{"formula": "W", "source": "experimental", "work function [eV]": 4.38}